Measured properties

formula, source, linear thermal expansion coefficient [10⁻⁶/K]
ZrB2 (298 to 773 K), lab-measured, 5.7
"In2Se3 (α, in the basal plane, 290 to 470 K)", lab-measured, 12
AlN (323 K), lab-measured, 3.1
Be2C (298 K), lab-measured, 7.5
"CaMg(CO3)2 (dolomite, along a)", lab-measured, 6.2
"Na3.6Zr2Si2.6P0.4O12 (NaSICON, along a, 298 to 1273 K)", lab-measured, 4.4
"BeO (ceramic, 298 to 673 K)", lab-measured, 7.2
"SmBaCo2O5 (double perovskite, oxygen content 5+delta)", lab-measured, 16
"Au (approximate, 293 K)", lab-measured, 14
"Si3N4 (ceramic, pressureless sintered, 273 to 1273 K)", lab-measured, 3.2
"ZrO2 (monoclinic, 298 to 1273 K)", lab-measured, 7.6
"Al (commercial purity, 99.50% Al)", lab-measured, 24
"Na2RbC60 (powder, monoclinic polymer, along c, 200 to 270 K)", lab-measured, 1
"Se (hexagonal, 293 K)", lab-measured, 37
Ti2SnC, lab-measured, 10
"Y2O3 (Ia-3, C-type rare earth, approximate, common value for several rare-earth oxides, 933 to 1803 K)", lab-measured, 9.4
Hf (mean coefficient), lab-measured, 5.9
"Sn (linear, one third of volume coefficient, 300 K)", lab-measured, 22
"CaCO3 (aragonite, along b, 273 K)", lab-measured, 16
"CaCO3 (calcite, along c, 273 to 353 K)", lab-measured, 26
LaCr0.9Mg0.1O3, lab-measured, 9.5
"Zn (linear term at 0 C of quadratic fit to measured length, 273 K)", lab-measured, 35
GaAs, lab-measured, 5.9
U (298 K), lab-measured, 13
"Fe (bcc, 298 K)", lab-measured, 12
"Al6Si2O13 (ceramic, mullite, dense ceramic)", lab-measured, 5
"NdBa0.5Sr0.5Co1.9Cu0.1O5.37 (P4/mmm, ceramic, tetragonal double perovskite, mean, in air, 308 to 473 K)", lab-measured, 16
"Al23O27N5 (ceramic, γ-AlON, 303 to 473 K)", lab-measured, 5.8
"Cu (Fm-3m, fcc, 298 K)", lab-measured, 16
"Zn(PO3)2 (amorphous, 298 K)", lab-measured, 6.8
"Cu (electrolytic (ETP) copper, typical value, 298 K)", lab-measured, 16
"MgAl2O4 (ceramic, spinel, technical insulator ceramic)", lab-measured, 6.6